formula	refractive index (experimental)
PbCl2 (293 K)	2.217
TiO2 (P42/mnm, at 589 nm, rutile, mean of principal indices)	2.711
Ba2NaNb5O15 (at 632.8 nm, orthorhombic, least principal value, 298 K)	2.2177
Mg3B7O13Cl (at 589 nm, boracite, middle principal value)	1.662
SiO2 (amorphous, fused silica, fiber)	1.459
UO3(H2O)2 (at 589 nm, schoepite)	1.72
K2Fe(SO4)2(H2O)6 (at 434 nm, least principal value)	1.4852
InSb (2e+16 carriers per cm³, at 7870 nm, 298 K)	4